## Pb21Sb23S55Cl (at 640 nm, dadsonite, R1, lower of two polarised values)
Lab-measured results
reflectance: 36.8 %

## Pb4FeSb6S14 (at 640 nm, jamesonite, in the basal plane)
Lab-measured results
reflectance: 32.5 %